Experiment gives Gd0.20Er0.80NiAl (average per rare-earth atom) an effective paramagnetic moment of 9.21 μB.

Experiments find that Pr0.4Nd0.6Al2 (average over both rare-earth atoms) has an effective paramagnetic moment of 3.52 μB.

Experiments find that PrH2 (apparent moment at ordinary temperatures, for Pr) has an effective paramagnetic moment of 3.69 μB.

Experiments find that Co3O4 (bulk, per Co2+ ion, temperature-independent susceptibility subtracted, for Co) has an effective paramagnetic moment of 4.27 μB.